composition	unit cell (measured)
PbSc3C (Pm-3m, cubic antiperovskite)	a = 4.53 Å
BF3 (γ, 142 K)	a = 4.78 Å, b = 14 Å, c = 7.43 Å
UNiGa (P-62m, Fe2P type, along c)	c = 4.02 Å
GaNi (Pm-3m, β, CsCl type)	a = 2.88 Å
Pr2SnSe5 (tetragonal)	c = 8.47 Å
DyNi0.9Ga3.1 (I4/mmm, BaAl4 type)	a = 4.14 Å, c = 9.78 Å
TaSe2 (2H)	a = 3.44 Å
Ba(Zn0.5Re0.5)O3 ((NH4)3FeF6 type)	a = 8.11 Å
Ho2Ni10B5 (298 K)	a = 17.59 Å, b = 9 Å, c = 9.48 Å
Al2U (Fd-3m, C15 Cu2Mg type)	a = 7.74 Å
K2SiF6 (Fm-3m, K2PtCl6 type)	a = 8.17 Å
ReO3 (simple cubic)	a = 3.73 Å